Some typical values of the band-gap energy are 0 eV for CePtSi₂ and 7.7 eV for Al₄SiO₈.